Experimental results

Measurements on CdSe (P63mc, wurtzite, E1) yield a zone-centre TO phonon of 170 cm⁻¹.